As measured, Pb5Si4O8(OH)10 (at 589 nm, plumbotsumite, orthorhombic) is found to have a refractive index of 1.933.

As measured, SiO2 (amorphous, at 2300 nm, fused silica) is found to have a refractive index of 1.43.

NaAlSi2O6 (polycrystal, at 589 nm, jadeite, mean index, approximate refractometer reading) was studied experimentally, and its refractive index equals 1.66.

Al2O3 (R-3c, corundum, ruby gemstone) was studied experimentally, and its refractive index equals 1.77.

As measured, KFe(SO4)2(H2O)12 (at 589 nm, alum, relative to air, 280 to 284 K) is found to have a refractive index of 1.4817.

As measured, SiO2 (amorphous, at 546.1 nm, fused silica) is found to have a refractive index of 1.4601.

As measured, LiMn0.6Fe0.4PO4 (at 589 nm, lithiophilite, middle principal value) is found to have a refractive index of 1.681.

As measured, Pb3MgNb2O9 (cubic perovskite) is found to have a refractive index of 2.56.

ZnO (zincite) was studied experimentally, and its refractive index equals 2.029.

PbFe2(AsO4)2(OH)2 (Cccm, at 589 nm, carminite, middle principal value) was studied experimentally, and its refractive index equals 2.05.

As measured, CaSe (long-wavelength limit, n infinity) is found to have a refractive index of 2.148.

As measured, Ca5Si6O16(OH)2(H2O)5 (at 589 nm, clinotobermorite, least principal value) is found to have a refractive index of 1.575.

As measured, TiO2 (film, nominal visible value) is found to have a refractive index of 2.4.

As measured, Cr (at 325 nm) is found to have a refractive index of 1.259.

As measured, Pt(NH3)2I2 (isomer with NH3 trans to I, middle principal value) is found to have a refractive index of 1.877.

As measured, KNbO3 (at 633 nm, orthorhombic perovskite, polarised along b, greatest principal value, 295 K) is found to have a refractive index of 2.3296.

Y3Al5O12 (Ce-activated, 298 K) was studied experimentally, and its refractive index equals 1.82.

Al6Si2O13 (at 589 nm, mullite, greatest principal value) was studied experimentally, and its refractive index equals 1.654.

AgBr (at 10600 nm, molecular beam epitaxial film) was studied experimentally, and its refractive index equals 2.14.

As measured, Cd(ClO4)2(H2O)6 (at 589 nm, along c) is found to have a refractive index of 1.48.

CsH (at 589 nm) was studied experimentally, and its refractive index equals 1.28.

As measured, NaAl(CO3)(OH)2 (at 589 nm, dawsonite, Montreal natural crystal, greatest principal value) is found to have a refractive index of 1.596.

As measured, Mn3Al2(GeO4)3 (at 589 nm) is found to have a refractive index of 1.891.

Pb5Cl(AsO4)3 (at 589 nm, mimetite, anisotropic crystal) was studied experimentally, and its refractive index equals 2.12.

KAlSi3O8 (at 589 nm, orthoclase, monoclinic, middle principal value) was studied experimentally, and its refractive index equals 1.524.

As measured, MgO (at 7000 nm) is found to have a refractive index of 1.525.

Ca2MgAl2BSi4O15(OH) (at 589 nm, magnesioaxinite, least principal value) was studied experimentally, and its refractive index equals 1.656.

Ca3(SiO3)2(OH)2(H2O)2 (Cc, at 589 nm, afwillite, greatest principal value) was studied experimentally, and its refractive index equals 1.634.